According to lab measurements, CaCe(CO3)2F (C2/c, synchysite-(Ce), calculated from X-ray cell) has a density of 3.99 g/cm³.
According to lab measurements, LiAl(SiO3)2 (β-spodumene (tetragonal), 298 K) has a density of 2.379 g/cm³.
In the laboratory, Si3N4 (ceramic) shows a density of 3.16 g/cm³.
According to lab measurements, Cd(H2PO4)2(H2O)2 has a density of 2.74 g/cm³.
According to lab measurements, AlCl3 (hexagonal, fused, 298 K) has a density of 2.44 g/cm³.
In the laboratory, Cu5LuS4 (hexagonal Cu5RTe4 type) shows a density of 5.6 g/cm³.
According to lab measurements, LiH3(SeO3)2 (Pc) has a density of 3.391 g/cm³.
In the laboratory, C (graphite, variable, 298 K) shows a density of 2.25 g/cm³.
In the laboratory, BeO (P63mc, bromellite, calculated from X-ray cell) shows a density of 3.008 g/cm³.
In the laboratory, Tl2Cl3 (hexagonal) shows a density of 5.9 g/cm³.
According to lab measurements, Mg3Sb2 (P-3m1, α) has a density of 4.088 g/cm³.
In the laboratory, ZnGa2Se4 (defect chalcopyrite or defect stannite, 298 K) shows a density of 5.13 g/cm³.
According to lab measurements, CaTiO(SiO4) (C2/c, titanite) has a density of 3.5 g/cm³.
In the laboratory, RbAlAs2O7 (triclinic, directly measured, uncertainty 0.3) shows a density of 3.9 g/cm³.
According to lab measurements, HfC has a density of 12.5 g/cm³.
In the laboratory, Zn4Be3Si3O12S (P-43n, genthelvite, measured specific gravity) shows a density of 3.62 g/cm³.